Ag3Pb4Bi11Se22 (monoclinic) by measurement -> monoclinic angle β 104.57 °
Na2Cu(CO3)2(H2O)3 (chalconatronite) by measurement -> monoclinic angle β 91.92 °